Reported measurements

| compound | formation enthalpy [kJ/mol], measured |
|---|---|
| Lu2O3 | -1900 |
| Ni3Se2 (298.15 K) | -179.5 |
| NbC (fcc, 298 K) | -140.6 |
| YB4 (P4/mbm, UB4 type, 298 K) | -261.7 |
| Ag2O (298.15 K) | -30.59 |
| CsOH (II) | -407 |
| CaHPO4(H2O)2 (298 K) | -2408.7 |
| Fe2O3 (hematite, 298 K) | -825.71 |
| MnS (298 K) | -214.4 |
| TlF (298 K) | -324.7 |
| Al2O3 (298 K) | -1700 |
| P4O10 (hexagonal, relative to white phosphorus, 298.15 K) | -2984 |
| NH4HSO3 (orthorhombic, 298 K) | -769 |
| HgS (black, cubic) | -53.6 |
| SrSe (third-law evaluation of vapour pressures at 1853 K using estimated entropy and heat capacity, uncertainty 65 kJ/mol, 298 K) | -416 |
| CaSO4 (β, soluble form, 298 K) | -1420.8 |
| NiS2 (298 K) | -140 |
| CrO2 (298 K) | -596.2 |
| AgF (298 K) | -206 |
| MgSiO3 (low clinoenstatite, 298 K) | -1549 |
| MoCl3 (monoclinic, 298 K) | -393 |
| TiCl3 (298 K) | -699.3 |
| FeCl3(H2O)6 (C2/m, 298 K) | -2226 |
| Fe4N (γ') | -10.5 |
| (Mg(OH)2)3MgCl2 (298 K) | -3462.2 |
| NbN (298 K) | -246.7 |
| MnCl2 (298 K) | -481 |
| BeBr2 (298 K) | -332.2 |
| RbO2 (I4/mmm, tetragonal CaC2 type, 298 K) | -264 |
| AlB12 | -201 |
| CaAl12O19 (298 K) | -10813 |
| HBO2 (cubic) | -804 |